## KNbO3 (along c, 298 K)
Measured results
static permittivity: 35

## Si (at 1 MHz, 298 K)
Measured results
static permittivity: 12